Experimental results

Ba0.4Sr0.6TiO3 (film, 100 nm thick film, TiN and RuO2 electrodes) was studied experimentally, and its static permittivity equals 600.
As measured, La0.3Sr0.7Al0.65Ta0.35O3 (cubic, approximate) is found to have a static permittivity of 22.
As measured, Ba3ZnNb2O9 (ceramic, microwave frequency, sintered at 1390 C) is found to have a static permittivity of 40.
As measured, PbMg0.25Nb0.5Ti0.25O3 (ceramic, eps33 component) is found to have a static permittivity of 2100.
As measured, SiO2 (quartz, X cut, along a) is found to have a static permittivity of 4.5.
As measured, CaCu3Ti3.8Cr0.2O12 is found to have a static permittivity of 88.
As measured, Al2O3 (ceramic, alumina, 298 K) is found to have a static permittivity of 9.6.
As measured, MgAl2O4 (Fd-3m, ceramic, spinel, microwave frequency) is found to have a static permittivity of 7.9.